Measured properties

CuCl2 | experimental | formation enthalpy -220 kJ/mol
Ni2Si | experimental | formation enthalpy -132 kJ/mol
C (Fd-3m, diamond, 298.15 K) | experimental | formation enthalpy 2.1 kJ/mol
PdO (tetragonal, 298 K) | experimental | formation enthalpy -116 kJ/mol